Reported measurements

As measured, RuSi (Pm-3m, β, B2) is found to have a density of 8.5 g/cm³. As measured, PdSi is found to have a density of 7.693 g/cm³. As measured, CuSO4(H2O)5 (288 to 298 K) is found to have a density of 2.29 g/cm³. As measured, W0.752Re0.248 (bcc, composition converted from weight percent, 293 K) is found to have a density of 19.7 g/cm³. As measured, Sm2O3 (288 K) is found to have a density of 7.43 g/cm³. As measured, H2SeO3 (288 K) is found to have a density of 3 g/cm³. H2O (P63/mmc, ice Ih, 110 K) was studied experimentally, and its density equals 0.93 g/cm³. Na2Al2Si3O10(H2O)2 (natrolite, specific gravity of mineral) was studied experimentally, and its density equals 2.23 g/cm³. As measured, Pr (Im-3m, β, bcc (tungsten type), high-temperature phase, above 792 C) is found to have a density of 6.64 g/cm³. CaSO4(H2O)0.5 (hemihydrate) was studied experimentally, and its density equals 2.75 g/cm³. Zr5Si3 was studied experimentally, and its density equals 5.82 g/cm³. As measured, Rh (Fm-3m, fcc, from unit cell) is found to have a density of 12.424 g/cm³. As measured, FeTe2 (Pnnm, marcasite, from X-ray cell) is found to have a density of 8.07 g/cm³. K0.47Na0.47Li0.06NbO3 (Amm2, ceramic, orthorhombic, X-ray density; coexisting with tetragonal phase, 298 K) was studied experimentally, and its density equals 4.48 g/cm³. As measured, Au is found to have a density of 19.23 g/cm³. Mg2SiO4 (Pnma, forsterite, 298 K) was studied experimentally, and its density equals 3.224 g/cm³. As measured, Y2O2S (trigonal, 293 K) is found to have a density of 4.86 g/cm³. As measured, SiC (hexagonal, whisker) is found to have a density of 3.2 g/cm³. As measured, BiVO4 (pucherite, calculated from X-ray cell) is found to have a density of 6.57 g/cm³. GeBi2Te4 (hexagonal) was studied experimentally, and its density equals 7.54 g/cm³. AlO(OH) (Cmcm, boehmite, from unit cell) was studied experimentally, and its density equals 3.075 g/cm³. As measured, Ca2Al0.552Fe1.448O5 (Ima2, X-ray density) is found to have a density of 3.867 g/cm³. Mn9(SiO4)4(OH)2 (jerrygibbsite, natural, about 13% of Mn replaced by Zn, Mg, Ca, Fe) was studied experimentally, and its density equals 4 g/cm³. Cu(IO3)2(H2O) (triclinic) was studied experimentally, and its density equals 4.87 g/cm³. Na(UO2)(PO4)(H2O)4 (P4/nmm, sodium autunite) was studied experimentally, and its density equals 3.584 g/cm³. As measured, Mn5Si4O10(OH)6 (bementite) is found to have a density of 2.98 g/cm³. Mg3Si2O5(OH)4 (antigorite) was studied experimentally, and its density equals 2.62 g/cm³. As measured, Ce(CrO4)2(H2O)2 (P21/m) is found to have a density of 3.37 g/cm³. Mn3Ga2Ge3O12 (Ia-3d, garnet, directly measured, not X-ray) was studied experimentally, and its density equals 5.4 g/cm³. As measured, CeB6 (cubic) is found to have a density of 4.87 g/cm³. Ar (solid) was studied experimentally, and its density equals 1.62 g/cm³. As measured, La0.6Pb0.4MnO3 is found to have a density of 7.451 g/cm³.